According to lab measurements, Ge (cubic) has a spin-orbit splitting of the valence band of 0.3 eV.